Laboratory data

| formula | refractive index, experimental |
|---|---|
| Ni3(AsO4)2(H2O)8 (C2/m, at 589 nm, annabergite, greatest principal value) | 1.687 |